Reported measurements

formula & method & saturation magnetisation [T] \\
\hline
CrO2 (film, 137.5 nm CVD film on TiO2, along c, 300 K) & experiment & 0.584 \\
Fe0.513Co0.487 (50 mass% Co) & experiment & 2.46 \\
Ca2Bi1V1Fe4O12 (garnet, 298 K) & experiment & 0.0055 \\
Lu1Gd2Al0.6Fe4.4O12 (film, epitaxial film) & experiment & 0.0202 \\
Ni3Fe (disordered, before superlattice ordering) & experiment & 1.08 \\
La2Fe14B (298 K) & experiment & 1.39 \\
CuFe2O4 (Fd-3m, spinel, 293 K) & experiment & 0.17 \\
Ba2Mg2Fe12O22 (Ferroxplana) & experiment & 0.15 \\
Y1.5Eu0.75Gd0.75Fe4.4Al0.5Ga0.1O12 (film, garnet, epitaxial film, 298 K) & experiment & 0.0327 \\
Fe0.773Al0.227 & experiment & 1.6 \\
Mg0.25Cu0.75Fe2O4 & experiment & 0.177 \\
Fe3O4 (cubic, 298 K) & experiment & 0.6 \\
Ni0.799Fe0.170Mo0.031 (79Ni-16Fe-5Mo by weight, 298 K) & experiment & 0.792 \\
Fe (α) & experiment & 2.185 \\
Fe80P16B1C3 (amorphous) & experiment & 1.5 \\
Li0.42Zn0.27Ti0.11Mn0.1Fe2.1O4 (ceramic, spinel, saturation induction Bs, sintered 900 C with 0.3 wt% Bi2O3 + 0.2 wt% Li2CO3 aid, 4.78 g/cm3) & experiment & 0.3407 \\
Gd0.12Co0.88 (amorphous, film, evaporated film, 298 K) & experiment & 0.49 \\
Fe18.5Ni78.5Cr3 (polycrystal) & experiment & 0.9 \\
Ni0.444Fe0.311Co0.245 & experiment & 1.55 \\
Co (P63/mmc, hcp, 0 K) & experiment & 1.803 \\
PrFeO3 (orthorhombically distorted perovskite) & experiment & 0.0071 \\
Ni0.795Fe0.18Mo0.025 & experiment & 0.8 \\
Fe0.942Si0.058 (97Fe-3Si by weight, textured sheet) & experiment & 2.01 \\
BaFe12O19 (magnetoplumbite (M-type)) & experiment & 0.475 \\